NiS (hexagonal) | lab-measured | magnetic order antiferromagnetic
Eu0.7La0.3B6 | lab-measured | magnetic order antiferromagnetic
HoAgSn | lab-measured | magnetic order antiferromagnetic
FeOOH (goethite (α)) | lab-measured | magnetic order antiferromagnetic